composition & method & elastic constant C16 [GPa] \\
\hline
CaMg(SiO3)2 (monoclinic, monoclinic, unique axis along z) & experiment & -19 \\